| compound | unit cell, experimental |
|---|---|
| ZnFe2O4 (Fd-3m, powder, spinel, quenched from 1200 C, in ZnO/ZnFe2O4 mixture from natural sphalerite) | a = 8.434 Å |
| OsAsS (arsenopyrite type, 298 K) | a = 5.933 Å |
| LiNbO3 (film, strained film on c-plane sapphire, grown at 675 C, uncertainty 0.06 A, 298 K) | a = 5.22 Å |
| GaF3 (R-3c, VF3 type) | a = 5 Å, c = 12.97 Å |
| HoAu2In (Im-3m, alpha-Fe type) | a = 3.437 Å |
| Li4Eu3Ta6O20 (I4/mmm, tetragonal) | a = 3.943 Å, c = 26.094 Å |
| Pr5Co19B6 (P6/mmm, 298 K) | a = 5.126 Å |
| MgSiO3 (powder, perovskite type) | a = 4.775 Å, b = 4.929 Å, c = 6.897 Å |
| NiS2 (Pa-3, powder, pyrite) | a = 5.682 Å |
| Mn2Cl(OH)3 (kempite) | a = 6.47 Å, b = 9.52 Å, c = 7.12 Å |
| Co3Si5U2 | a = 9.59 Å, b = 11.13 Å, c = 5.617 Å |
| Ti3O5 (monoclinic) | a = 9.757 Å, b = 3.802 Å, c = 9.452 Å |
| Ce6O11 (monoclinic, Pr6O11 type, composition not verified, 1173 K) | a = 6.781 Å, b = 11.893 Å, c = 15.823 Å |
| NpSb (Fm-3m, NaCl type) | a = 6.252 Å |
| Cu26V2Sn6S32 (cubic) | a = 10.721 Å |
| ScMgAlO4 | a = 3.24 Å, c = 25.11 Å |